{"formula": "Al0.517Li0.483 (polycrystal, for Li, 300 to 368 K)", "source": "experimental", "diffusion prefactor D0 [cm²/s]": 2.54e-05}